Ba8B0.17Al14Si31 (Pm-3n, type I clathrate) | measured | unit cell a = 10.626 Å
Eu (Im-3m, bcc) | measured | unit cell a = 4.582 Å
SbSI | measured | unit cell a = 8.527 Å, b = 4.092 Å, c = 10.145 Å
AgCl (298 K) | measured | unit cell a = 5.549 Å
Y2Pb(SiS4)2 | measured | unit cell a = 8.806 Å
LiNa2GaAs2 (orthorhombic) | measured | unit cell a = 12.051 Å, b = 14.034 Å, c = 5.908 Å
Cd (P63/mmc, hcp, along a) | measured | unit cell a = 2.97 Å
LaCuO2.67 (powder, monoclinic) | measured | unit cell a = 8.629 Å, b = 3.831 Å, c = 8.652 Å
H2O (P63/mmc, ice Ih, 250 K) | measured | unit cell a = 4.518 Å, c = 7.356 Å
Ge38Sb8Br8 (type-I clathrate) | measured | unit cell a = 10.789 Å
ErH2 (Fm-3m, β (fluorite), 300 K) | measured | unit cell a = 5.129 Å
Cs0.4V0.4Ti1.6F6 (hexagonal tungsten bronze) | measured | unit cell a = 7.557 Å, c = 7.752 Å
EuO(OH) (monoclinic) | measured | unit cell a = 6.1 Å, b = 3.73 Å, c = 4.34 Å
Ge4S6Br4 (triclinic) | measured | unit cell b = 9.94 Å
Os(NO)(NH3)4ICl2 (I4mm) | measured | unit cell a = 7.53 Å, c = 8.759 Å
Cr2S3 (trigonal) | measured | unit cell a = 5.941 Å
SrCo0.6Al0.2Fe0.2O2.60 (Pm-3m, ceramic, cubic perovskite, slow cooled) | measured | unit cell a = 3.886 Å
MgF2 (P42/mnm, sellaite, rutile type) | measured | unit cell a = 4.61 Å, c = 3.06 Å
Na3BP2 | measured | unit cell a = 6.995 Å, b = 9.279 Å, c = 9.159 Å
Al2S3 (γ, γ-Al2O3 type) | measured | unit cell a = 9.93 Å
Li0.42Zn0.27Ti0.11Mn0.1Fe2.1O4 (Fd-3m, ceramic, spinel, no glass additive, sintered at 900 C) | measured | unit cell a = 8.349 Å
CsTm(SO4)2(H2O)4 | measured | unit cell a = 6.668 Å, b = 18.585 Å, c = 8.668 Å
MnTe (P63/mmc, NiAs type) | measured | unit cell a = 4.158 Å
ThMn2 (P63/mmc, MgZn2 type) | measured | unit cell a = 5.479 Å, c = 8.931 Å